Laboratory data

compound, source, diffusion prefactor D0 [cm²/s]
"Fe (bcc, for Fe)", experimental, 5.8
"InP (for Au, 873 to 1173 K)", experimental, 0.00014
"Ti (polycrystal, β, second of two listed Arrhenius terms, for Sn, 1223 to 1873 K)", experimental, 10
"Nb (polycrystal, for Sn, 2123 to 2663 K)", experimental, 0.14
"CdTe (In/Te source, for In, 773 to 1073 K)", experimental, 0.00032
"Fe (austenite (γ, fcc), for Fe)", experimental, 0.7
Fe2O3 (for Fe), experimental, 1300000
"Ti (polycrystal, beta, low-energy term of two-exponential fit, for Mn, 1173 to 1873 K)", experimental, 0.0061